Table 1. Band gap of some solids
Material	Eg (eV)
iron(II) sulfide (FeS)	0.1
Mo₆S₃Br₆	1.64